Experimental results

BaTiO3 (a domain, in-plane polarization, along a) was studied experimentally, and its Young's modulus equals 147.6 GPa.

As measured, HfC (ceramic) is found to have a Young's modulus of 480 GPa.

As measured, Fe0.65Ni0.35 (Invar, 36 wt% Ni) is found to have a Young's modulus of 148 GPa.

Ta (polycrystal, in tension, 1023 K) was studied experimentally, and its Young's modulus equals 159 GPa.

As measured, SrFe12O19 (ceramic, 296 K) is found to have a Young's modulus of 180 GPa.

Ba was studied experimentally, and its Young's modulus equals 13 GPa.

As measured, Al2O3 (amorphous, film, free-standing anodic film, 100 nm thick) is found to have a Young's modulus of 100 GPa.

As measured, V (Im-3m, A2) is found to have a Young's modulus of 127.6 GPa.

As measured, W (Im-3m, bcc, 298 K) is found to have a Young's modulus of 407 GPa.

As measured, Zn (along c, 293 K) is found to have a Young's modulus of 35 GPa.

SiC (whisker, along its axis) was studied experimentally, and its Young's modulus equals 490 GPa.

As measured, Mo2C (P63/mmc, hexagonal close-packed L'3, along short axis of boule, roughly perpendicular to c) is found to have a Young's modulus of 566.82 GPa.